Measurements on Cu(UO2)2(PO4)2(H2O)8 (P4/n, metatorbernite, calculated from the unit cell) yield a density of 3.7 g/cm³.
Measurements on HgAl2S4 (I-4, defect chalcopyrite, 298 K) yield a density of 4.08 g/cm³.
By experiment, one obtains for MnS2 (Pa-3, pyrite type (C2)) a density of 3.465 g/cm³.
By experiment, one obtains for RuS2 (Pa-3, laurite, calculated from X-ray cell) a density of 6.23 g/cm³.
By experiment, one obtains for K3Cu3FeO2(SO4)4 (klyuchevskite, from X-ray cell) a density of 3.02 g/cm³.
By experiment, one obtains for Cu3N (Pm-3m, D0_9) a density of 5.84 g/cm³.
Measurements on AgCrSnSe4 (calculated from X-ray cell) yield a density of 5.978 g/cm³.
Measurements on Li3N yield a density of 1.28 g/cm³.
By experiment, one obtains for RbAl(SO4)2(H2O)12 (alum) a density of 1.852 g/cm³.
Measurements on SiO2 (coesite) yield a density of 2.9 g/cm³.
Measurements on MgAl2O4 (Fd-3m, spinel, natural spinel, 723 K) yield a density of 3.54 g/cm³.
Measurements on Be3Al2Si6O18 (P6/mcc, beryl, heliodor variety, iron-bearing, given as specific gravity) yield a density of 2.68 g/cm³.
By experiment, one obtains for ThSe (Fm-3m, NaCl type, X-ray density) a density of 10.16 g/cm³.
By experiment, one obtains for C (graphite, theoretical density) a density of 2.22 g/cm³.
By experiment, one obtains for SmI3 (metastable phase, recovered after compression) a density of 5.97 g/cm³.
By experiment, one obtains for TcF6 a density of 3.02 g/cm³.
Measurements on V2O5 (orthorhombic, theoretical density) yield a density of 3.35 g/cm³.
By experiment, one obtains for LuB12 (Fm-3m, UB12 type) a density of 4.868 g/cm³.
By experiment, one obtains for KF(H2O)4 a density of 1.45 g/cm³.
Measurements on PbS2O6(H2O)4 (rhombohedral) yield a density of 3.25 g/cm³.
By experiment, one obtains for Ba(Mg0.33Ta0.67)O3 (perovskite-type) a density of 7.657 g/cm³.
By experiment, one obtains for Bi2Te3 (powder, X-ray density) a density of 7.809 g/cm³.
By experiment, one obtains for AsS (realgar, given as specific gravity) a density of 3.6 g/cm³.
By experiment, one obtains for PbFCl (P4/nmm, matlockite) a density of 7.12 g/cm³.